{"formula": "Mo (powder, purity above 99%)", "source": "measured", "melting point [°C]": 2610}
{"formula": "TiC (cubic)", "source": "measured", "melting point [°C]": 3100}
{"formula": "PbF2", "source": "measured", "melting point [°C]": 822}
{"formula": "CaGa2S4 (orthorhombic, approximate)", "source": "measured", "melting point [°C]": 1150}